Experimental results

Task: give the experimental result for BeO (at 1064 nm, d31, relative to quartz d11).
Answer: second-harmonic coefficient -0.15 pm/V

Task: give the experimental result for LiB3O5 (d33).
Answer: second-harmonic coefficient 0.04 pm/V

Q: What second-harmonic coefficient has been measured for HgGa2S4 (at 1064 nm, d36, absolute value, relative to d36 of AgGaS2)?
A: 24.7 pm/V.

Task: give the experimental result for LiNbO3 (R3c, d33).
Answer: second-harmonic coefficient -27.2 pm/V

Task: give the experimental result for KH2PO4 (at 1064 nm, tetragonal, class -42m, d36).
Answer: second-harmonic coefficient 0.44 pm/V

Task: give the experimental result for NH4H2PO4 (at 694.3 nm, d36).
Answer: second-harmonic coefficient 0.48 pm/V

Q: What second-harmonic coefficient has been measured for GaSe (at 10600 nm, d22, relative to CdSe d31)?
A: 80.4 pm/V.

Task: give the experimental result for ZnSe (at 1300 nm, d14).
Answer: second-harmonic coefficient 30 pm/V